YRu₄P₁₂ has no band gap: it is a metal.

RuSbTe is a semiconductor whose band gap is about 0.5 eV.